Measured properties

compound & method & density [g/cm³] \\
\hline
MoSi2 (β) & experiment & 6.32 \\
Zr (α, hcp, 293 K) & experiment & 6.51 \\
ZnCO3 (R-3c, smithsonite, 97% ZnCO3, 3% (Ca,Fe)CO3) & experiment & 4.4 \\
Ni (99.0% min purity) & experiment & 8.8 \\
Pr2Si2O7 (P21/c, α, X-ray density) & experiment & 4.9 \\
SmH3 (hexagonal) & experiment & 6.06 \\
CuHgSCl (orthorhombic, experimental density, 298 K) & experiment & 6.16 \\
Ca6Al2(SO4)3(OH)12(H2O)26 (ettringite, calculated from measured cell) & experiment & 1.76 \\